Reported measurements

WC by measurement -> thermal conductivity 60 W/(m K)
TiO2 (P42/mnm, rutile, maximum of the curve, along c, 12 K) by measurement -> thermal conductivity 2060 W/(m K)